formula & method & formation enthalpy [kJ/mol] \\
\hline
Fe2O3 (298 K) & experiment & -821.32 \\
S (P21/c, β (monoclinic S8), relative to α-S, 298 K) & experiment & 0.33 \\
CuCl2(NH3)2 & experiment & -491 \\
Be2SiO4 (298 K) & experiment & -2144.3 \\